Measured properties

Pt0.695Fe0.305 (approximate, k = [1/2 0 0] structure) was studied experimentally, and its Néel temperature equals 125 K.
Ce(Pt0.9Pd0.1)6Al3 (polycrystal) was studied experimentally, and its Néel temperature equals 3.2 K.
As measured, Sr2EuRuO6 (double perovskite) is found to have a Néel temperature of 31 K.
Cr1.85Fe0.15Al was studied experimentally, and its Néel temperature equals 310 K.